Measured properties

composition, source, linear thermal expansion coefficient [10⁻⁶/K]
NaClO3 (433 K), measured, 57.9
BeO (crucible material), measured, 8.4
"CdSnAs2 (along c, 300 K)", measured, 4.5
Cu2GeSe3 (diamond type), measured, 8.4
"Th (mean from 20 °C, 293 to 1273 K)", measured, 12.3
"Si (Fd-3m, diamond, 297 K)", measured, 2.4
Pu (β), measured, 38
Al (293 to 373 K), measured, 23.38